- Bi4Ti3O12 (monoclinic layered perovskite, along c, 298 K): spontaneous polarisation (measured) 4 μC/cm²